Values from experiment

According to lab measurements, MnFe2O4 (Fd-3m, spinel, along [100], 298 K) has a saturation magnetostriction of -31 10⁻⁶.
According to lab measurements, Ni0.77Fe0.23 (78% Ni, taken as weight percent, quenched, along [111], 298 K) has a saturation magnetostriction of 1.7 10⁻⁶.